Measured properties

## W (atomisation enthalpy at 25 C, 298 K)
Experimental results
cohesive energy: 849.4 kJ/mol

## Rb2O (atomization energy of the solid, per formula unit)
Experimental results
cohesive energy: 743 kJ/mol